Pr2O3 | lab-measured | density 7 g/cm³